Table 3. Band gap of some solids
Material	Eg (eV)
YTiO₃	1.0
Ti₂S	0
Sm₂Ti₂S₂O₅	2.0
Ti₇₅Nb₂₅	0